Values from experiment

Q: What unit cell has been measured for Co2HfAl (298 K)?
A: a = 6.02 Å.

Q: What unit cell has been measured for AlB2 (P6/mmm, AlB2 type)?
A: a = 3.01 Å, c = 3.26 Å.

Q: What unit cell has been measured for Ba7.98Ga6.21Al9.53Sn30.3 (I-43m, type-VIII clathrate, 300 K)?
A: a = 11.64 Å.

Task: give the experimental result for Ti3Ga (P63/mmc, D0_19 (Ni3Sn type)).
Answer: unit cell c = 4.63 Å

Q: What unit cell has been measured for Mg (P63/mmc, hcp, along a)?
A: a = 3.2 Å.

Task: give the experimental result for Cd0.47Mn0.53S (P63mc, wurtzite, phase-boundary composition at 1000 C, along c).
Answer: unit cell c = 6.58 Å

Q: What unit cell has been measured for MgFe2O4 (Fd-3m, polycrystal, spinel, quenched from 1200 C)?
A: a = 8.38 Å.

Q: What unit cell has been measured for Ag2Hg3 (cI52)?
A: a = 10.04 Å.

Q: What unit cell has been measured for YCo3B2 (P6/mmm, 298 K)?
A: c = 3.04 Å.

Task: give the experimental result for Na2In2GeS6 (monoclinic).
Answer: unit cell c = 12.24 Å

Q: What unit cell has been measured for AgSbSe2 (298 K)?
A: a = 5.79 Å.

Task: give the experimental result for InOOH (orthorhombic).
Answer: unit cell a = 5.26 Å, b = 4.56 Å, c = 3.27 Å

Task: give the experimental result for FeTiO3.
Answer: unit cell a = 5.08 Å, c = 14.04 Å

Q: What unit cell has been measured for ZrGe2 (orthorhombic)?
A: a = 3.81 Å, b = 15.04 Å, c = 3.77 Å.

Q: What unit cell has been measured for NaHSi2O4(OH)2(H2O)2 (kanemite)?
A: a = 7.28 Å, b = 20.51 Å, c = 4.96 Å.

Task: give the experimental result for ZnTl(PO3)3.
Answer: unit cell a = 5.12 Å, b = 11.9 Å, c = 13.01 Å

Task: give the experimental result for BeO (hexagonal).
Answer: unit cell a = 2.7 Å, c = 4.38 Å

Task: give the experimental result for UP2O7 (Pa-3, K6_1).
Answer: unit cell a = 8.61 Å

Q: What unit cell has been measured for Ti (ω, hexagonal, 298 K)?
A: a = 4.62 Å, c = 2.81 Å.

Q: What unit cell has been measured for Ca5(PO4)3Cl (chlorapatite, hexagonal)?
A: a = 9.63 Å, c = 6.78 Å.

Task: give the experimental result for ThSi2 (I41/amd, tetragonal).
Answer: unit cell a = 4.13 Å, c = 14.37 Å

Task: give the experimental result for NbO (cubic).
Answer: unit cell a = 4.21 Å

Q: What unit cell has been measured for YbRh2 (Fd-3m, MgCu2 type (C15))?
A: a = 7.43 Å.

Task: give the experimental result for Mg(NH3)6(ClO4)2 (J1_1 (K2PtCl6 type)).
Answer: unit cell a = 11.55 Å

Q: What unit cell has been measured for Mg(NH3)6(BF4)2 (Fm-3m, K2PtCl6 type (J1_1))?
A: a = 11.36 Å.

Q: What unit cell has been measured for Ag3AsS3 (R3c, proustite)?
A: a = 10.74 Å, c = 8.66 Å.

Task: give the experimental result for Ag0.74Ge0.26 (P63/mmc, hcp, metastable, quenched from the liquid).
Answer: unit cell a = 2.9 Å, c = 4.72 Å

Task: give the experimental result for Ca9SrO(PO4)6 (H5_7 type).
Answer: unit cell a = 9.45 Å, c = 6.89 Å

Task: give the experimental result for AgInP2Se6 (trigonal).
Answer: unit cell a = 6.48 Å, c = 13.33 Å

Q: What unit cell has been measured for Mg0.3Mn0.9Fe1.8O4 (Fd-3m, ceramic, spinel)?
A: a = 8.49 Å.

Q: What unit cell has been measured for In2Se3 (film, α)?
A: a = 4.03 Å, c = 19.23 Å.

Q: What unit cell has been measured for CrTaO4 (P42/mnm, rutile)?
A: a = 4.63 Å, c = 3.01 Å.